Experimental results

Al2O3 (R-3c, sapphire, 10^4 to 9x10^9 Hz, in the basal plane, 973 K) was studied experimentally, and its static permittivity equals 10.26.